Experimental results

compound, source, second-harmonic coefficient [pm/V]
"AlSb (at 1058 nm, cubic, d14)", experimental, 49
ZnTe (d14), experimental, 90
"K3MoOS3Cl (at 1320 nm, orthorhombic, d33, magnitude; absolute sign undetermined)", experimental, 5.1
"LiB3O5 (at 1064 nm, d31)", experimental, -0.67
KH2PO4 (d14), experimental, 0.35
"ZnO (at 1058.2 nm, d33)", experimental, -7
"CdHg(SCN)4 (at 1064 nm, d31, absolute value, relative to KDP d36)", experimental, 6.2
"InSb (F-43m, at 28000 nm, zincblende, d14)", experimental, 560
"RbH2AsO4 (at 694 nm, tetragonal, d36)", experimental, 0.39
"K2S2O6 (at 694.3 nm, trigonal, d11)", experimental, 0.083
"K3B6O10Br (R3m, d33)", experimental, 0.51
"PbNb4O11 (at 1064.2 nm, d31, point group mm2)", experimental, 6.5
"LiIO3 (at 1064 nm, d31)", experimental, 4.1
"Li2SO4(H2O) (monoclinic, point group 2, d22)", experimental, 0.38
"LiInS2 (d31, for mid-IR use)", experimental, 7.2
"Ba2NaNb5O15 (at 1064 nm, d32, measured relative to quartz d11)", experimental, 12
NH4H2PO4 (d14), experimental, 0.5
"LiTaO3 (3m, d31, congruent, fundamental 1064 nm where available)", experimental, -1
"KH2PO4 (-42m, d36, fundamental 1064 nm where available)", experimental, 0.39
"LiGaO2 (at 1064.2 nm, d32, magnitude; sign opposite to d31 and d33; relative to KDP d36)", experimental, 0.14
AgGaSe2 (d36), experimental, 27
"SiC (at 1064 nm, hexagonal, d15)", experimental, 8
"Ca4GdO(BO3)3 (at 1064.2 nm, d13)", experimental, -0.87
"BaTiO3 (at 1058 nm, tetragonal, d31)", experimental, -15